Measured properties

[experimental] CdTe: zone-centre LO phonon = 162 cm⁻¹
[experimental] InP (F-43m, zincblende, 300 K): zone-centre LO phonon = 346.4 cm⁻¹